Values from experiment

compound & method & unit cell \\
\hline
Cd3As2 (tetragonal) & experiment & a = 12.6 Å, c = 25.4 Å \\